composition & method & bond length [Å] \\
\hline
Cu2Mo6Se8 (R-3, rhombohedral, shortest intracluster distance, within Mo3 triangle, for Mo-Mo) & experiment & 2.68 \\
LaCrO3 (perovskite, Cr-O2, longer, for Cr-O) & experiment & 1.97 \\
CrSb2 (loellingite, for Sb-Sb, 298 K) & experiment & 2.833 \\
Na8Si46 (Pm-3n, clathrate-I, shortest framework bond, between position 2 atoms, for Si-Si) & experiment & 2.292 \\
SnO (tetragonal layered, for Sn-O) & experiment & 2.224 \\
Ca2(SiO3)(OH)2 (hillebrandite, average over Ca-O polyhedra, refined structure, for Ca-O) & experiment & 2.414 \\
OsSb2 (Pnnm, powder, marcasite, two of the six bonds, for Os-Sb) & experiment & 2.644 \\
NaCrSi2O6 (ureyite (clinopyroxene), mean of 6 bonds, M1 site, for Cr-O) & experiment & 1.988 \\
Li3N (hexagonal, for Li-N) & experiment & 1.94 \\
NH4HSO4 (S-O(8), one of two independent tetrahedra, for S-O) & experiment & 1.45 \\
SrPt(CN)4(H2O)5 (Pt-Pt spacing along chain, for Pt-Pt) & experiment & 3.6 \\
CuO (equatorial Cu-O in elongated CuO6 octahedron, for Cu-O) & experiment & 1.95 \\
ZrO2 (P21/c, monoclinic (baddeleyite), shortest Zr-O distance, to threefold-coordinated O, for Zr-O) & experiment & 2.04 \\
Cu3.39Fe0.61S4 (P-3m1, nukundamite, within S2 pairs, for S-S) & experiment & 2.06 \\
CaSO4(H2O)2 (C2/c, gypsum, for S-O) & experiment & 1.49 \\
W (bcc, for W-W, 298 K) & experiment & 2.74 \\
Y0.56Yb0.44NiO3 (P21/c, powder, monoclinic perovskite, shortest Ni-O, Ni2-O2, for Ni-O, 295 K) & experiment & 1.906 \\
Ce (Fm-3m, high-density fcc (A1), for Ce-Ce, 80 K) & experiment & 3.41 \\
MgSiO3 (ilmenite, average distance, for Si-O) & experiment & 1.8 \\
V2O3 (R-3c, corundum type, shorter of two distances, for V-O) & experiment & 1.96 \\
U (Im-3m, γ, bcc, for U-U, 1078 K) & experiment & 3.061 \\
Mg2SiO4 (Pnma, forsterite, Mg(2)-O(1) bond, for Mg-O, 803 K) & experiment & 2.2 \\
La (Im-3m, γ, bcc, W type, phase stable above 1141 K, for La-La) & experiment & 3.69 \\
Ti3SiC2 (312 MAX phase, for Ti-Si) & experiment & 2.693 \\
Cs2Sr(N3)4 (Cmcm, within azide ion, for N-N) & experiment & 1.17 \\
CrCl2 (rutile type, other two of the six M-X bonds, for Cr-Cl) & experiment & 2.903 \\
Na4FeO4 (average Fe-O distance, for Fe-O) & experiment & 1.804 \\
Na4Cr(CN)6(H2O)10 (P21/c, for C-N, 173 K) & experiment & 1.156 \\
NaCl (Fm-3m, rock-salt, for Na-Cl, 298 K) & experiment & 2.81 \\
Rb5Zr4F21 (average, ZrF6 octahedra site, for Zr-F) & experiment & 1.98 \\
NiCoFeCrPd (Fm-3m, fcc, average over all atomic pairs, from average lattice) & experiment & 2.5936 \\
NH4I (CsCl type, distance between ammonium and halide ion centres, for NH4-I) & experiment & 3.78 \\